By experiment, one obtains for Cu (extrapolated to 0 K, 0 K) an elastic constant C44 of 81.8 GPa.
Measurements on Pb(Mg0.2333Nb0.4667Ti0.3)O3 (pseudo-tetragonal (4mm), poled along [001]) yield an elastic constant C44 of 71 GPa.
Measurements on C (Fd-3m, diamond, 300 K) yield an elastic constant C44 of 573.8 GPa.
Measurements on MgO (cubic, 298 K) yield an elastic constant C44 of 156 GPa.
By experiment, one obtains for Gd3Ga5O12 (garnet, 293 K) an elastic constant C44 of 90.3 GPa.
By experiment, one obtains for Kr (Fm-3m, fcc, adiabatic, low temperature) an elastic constant C44 of 2.7 GPa.
By experiment, one obtains for GaN (P63mc, wurtzite, bulk) an elastic constant C44 of 105 GPa.
Measurements on Al2O3 (1300 K) yield an elastic constant C44 of 120.4 GPa.